{"formula": "AgBr (bromyrite, 298.15 K)", "source": "experimental", "formation enthalpy [kJ/mol]": -99.34}
{"formula": "AgCN (298 K)", "source": "experimental", "formation enthalpy [kJ/mol]": 146}
{"formula": "MgGa2 (referred to solid Mg and solid Ga)", "source": "experimental", "formation enthalpy [kJ/mol]": -34.2}
{"formula": "Cr2O3 (trigonal)", "source": "experimental", "formation enthalpy [kJ/mol]": -1141}